Experimental results

BaLaGa3O7 (gehlenite type, tetragonal, slightly off-stoichiometric Czochralski crystal) by measurement -> melting point 1580 °C
OsO4 (yellow massive form) by measurement -> melting point 41.5 °C
NaNO3 (freezing point) by measurement -> melting point 308 °C
MoNi (δ, tetragonal, incongruent, peritectic) by measurement -> melting point 1362 °C
SiO2 by measurement -> melting point 1720 °C
(NH4)2H2P2O6 by measurement -> melting point 170 °C
Nb5Ge3 (congruent) by measurement -> melting point 2110 °C
Cu2FeGeS4 (congruent) by measurement -> melting point 996 °C
SiO2 (Fd-3m, β-cristobalite) by measurement -> melting point 1713 °C
Cs2NaLaI6 (doped with 5 mol% Ce3+) by measurement -> melting point 540 °C
SnTe (rock salt) by measurement -> melting point 804 °C
H3AsO4(H2O)0.5 by measurement -> melting point 35.5 °C
SbBr3 (orthorhombic) by measurement -> melting point 96.6 °C
NaI by measurement -> melting point 653 °C
CaBr2(H2O)6 by measurement -> melting point 30.2 °C
POCl2(NCS) by measurement -> melting point -55 °C